[measured] NiSO4: Néel temperature = 37 K